CuAlTe₂ is known to have a band gap of about 2.06 eV. CuTe₂Cl is a semiconductor whose band gap is around 1.2 eV.